Measured properties

| formula | Néel temperature [K], experimental |
|---|---|
| CeFeAsO (Fe sublattice ordering, undoped parent) | 140 |